The forbidden gap is 0 eV for NbRu₃ and 3.4 eV for Ba0.5Sr0.5Nb2O6.